compound	heat capacity (measured) [J/(mol K)]
Zr2Al3C4 (ceramic, 298 K)	157
S (rhombic, 298.15 K)	22.6
Mn (293 K)	26.5
FeB (orthorhombic, 298.15 K)	50.2
Ag (273 K)	25.01
TiC (Fm-3m, B1, 298 K)	33.51
Cu (commercial-purity copper)	24.48
TiH2 (298 K)	30.09
Ta2O5 (298.15 K)	135.5
Pt (fcc, 293 K)	25.4
CeO2 (ceramic, 300 K)	63.6
As (298 K)	25.71
Ce (273 K)	26.6
Zn(NO3)2(H2O)6 (303 K)	397
KBr (291 K)	49.8
LiBr	52
CeO2 (298 K)	62
N2O5 (solid, 298 K)	143.1
CaAl2Si2O8 (anorthite, 295.93 K)	210.1
PbS (galena)	54.2
CaMoO4 (tetragonal)	115
Na2S (298 K)	82.8
Ti (mean over range, 273 to 373 K)	25.23
Eu2O3 (Ia-3, cubic D5_3, 298.15 K)	124.7
Fe2O3 (R-3c, hematite, 298 K)	104.6
TiO2 (rutile, 298.15 K)	55
Ge (Fd-3m, diamond, mean over 0-100 C, 273 to 373 K)	22.5
Cu (approximate, at ordinary temperatures)	24.8
Hg2SO4 (323 K)	141
Al (298 K)	24.37
Ge (mean over the range, 273 to 373 K)	22.5
Si (grey, microcrystalline, 273 to 372 K)	20.1